Values from experiment

- SiC (ceramic, about 98% pure): density (measured) 3.2 g/cm³
- Zn(AsO3)(OH)(H2O) (koritnigite): density (measured) 3.54 g/cm³
- Lu2S3: density (measured) 6.26 g/cm³
- BN (hexagonal, graphite-like): density (measured) 2.29 g/cm³